Measured properties

Measurements on ZnO (P63mc, at 450 nm, wurtzite, in the basal plane) yield a refractive index of 2.106.
Measurements on ZnSiF6(H2O)6 (R-3, at 589 nm, trigonal, I6_1 type, in the basal plane) yield a refractive index of 1.3824.
By experiment, one obtains for Fe2O3 (film, at 550 nm, dip-coated film) a refractive index of 2.38.
By experiment, one obtains for Ag (at 632.8 nm) a refractive index of 0.135.
Measurements on InAs (at 633 nm) yield a refractive index of 3.96.
By experiment, one obtains for CaMgSi2O6 (C2/c, at 589 nm, diopside, natural crystal, middle principal value) a refractive index of 1.68.
Measurements on Ca5(PO4)3OH (at 589 nm, in the basal plane) yield a refractive index of 1.651.
By experiment, one obtains for GaN (P63mc, wurtzite, at band edge) a refractive index of 2.7.
By experiment, one obtains for Fe2TiO5 (at 671 nm, pseudobrookite, Li light, middle principal value) a refractive index of 2.39.
By experiment, one obtains for CdS (film, evaporated film) a refractive index of 2.4.
Measurements on Ge (at 71430 nm) yield a refractive index of 4.006.
By experiment, one obtains for Fe2O3 (at 589 nm, 298 K) a refractive index of 3.01.